Laboratory data

[measured] C0.5H0.5 (amorphous, film, polymerlike a-C:H, soft polymerlike a-C:H, 50 at.% H): optical gap = 3.0 eV
[measured] AgIn(MoO4)2 (powder, hydrothermal nanosheets, UV-vis diffuse reflectance): optical gap = 2.25 eV
[measured] CdGeAs2 (crystalline state, optical): optical gap = 0.6 eV
[measured] TiO2 (I41/amd, film, anatase, sputtered coating annealed at 600 °C): optical gap = 3.15 eV